Measured properties

[experimental] Si (Fd-3m, diamond, average, heavy holes): hole mass = 0.537 m_e
[experimental] GaSb (averaged hole mass): hole mass = 0.4 m_e
[experimental] PbSe (band edge, L valley, T <= 8 K, longitudinal): hole mass = 0.068 m_e
[experimental] CdTe (F-43m, zincblende): hole mass = 0.72 m_e
[experimental] CdSe (P63mc, wurtzite, A valence band (Γ9), in the basal plane): hole mass = 0.45 m_e
[experimental] Si (single overall value): hole mass = 0.57 m_e
[experimental] GaSb (light holes): hole mass = 0.046 m_e
[experimental] ZnSe (F-43m, zincblende, light holes): hole mass = 0.15 m_e
[experimental] GaP (F-43m, sphalerite): hole mass = 0.67 m_e
[experimental] Ge (conductivity mass, heavy holes, 4 K): hole mass = 0.29 m_e
[experimental] InSb (along [100], 4.2 K): hole mass = 0.35 m_e
[experimental] InSb (valence band top at k=0, light holes): hole mass = 0.015 m_e
[experimental] Bi2Te3 (R-3m, 8e+18 carriers per cm³, density-of-states, from transport): hole mass = 0.46 m_e
[experimental] GaAs (density-of-states, as used for carrier concentration): hole mass = 0.48 m_e
[experimental] PbSe (Fm-3m, halite, band curvature mass, L valleys, transverse, 298 K): hole mass = 0.047 m_e
[experimental] GaAs (1.5e+20 carriers per cm³, optical effective mass, p-type, heavily doped, 298 K): hole mass = 0.36 m_e
[experimental] Ge (4 K): hole mass = 0.37 m_e
[experimental] P (black phosphorus, cyclotron mass, field perpendicular to ac plane, 10.4 meV): hole mass = 0.238 m_e
[experimental] ZnS (P63mc, wurtzite): hole mass = 0.6 m_e
[experimental] C9.8CuCl2 (stage 2 graphite intercalation compound, cyclotron mass at Fermi level, in the basal plane): hole mass = 0.091 m_e
[experimental] InAs (band curvature, light holes, 298 K): hole mass = 0.025 m_e
[experimental] CdS: hole mass = 0.74 m_e
[experimental] CdTe (along [110], heavy holes): hole mass = 0.81 m_e
[experimental] GaAs (F-43m, sphalerite, density-of-states, heavy and light bands combined, 300 K): hole mass = 0.53 m_e
[experimental] Cu2O: hole mass = 0.61 m_e
[experimental] GaSb (average over warped surface, light holes): hole mass = 0.052 m_e
[experimental] GaAs (approximate, near k = 0, light holes, 300 K): hole mass = 0.08 m_e
[experimental] InP (split-off band): hole mass = 0.21 m_e
[experimental] Ge (heavy hole, along [110]): hole mass = 0.352 m_e
[experimental] CdS (P63mc, wurtzite, A valence band, along c): hole mass = 2.8 m_e
[experimental] Ge (Fd-3m, diamond, approximate, anisotropy neglected, heavy holes): hole mass = 0.32 m_e
[experimental] InP (heavy hole, along [100]): hole mass = 0.56 m_e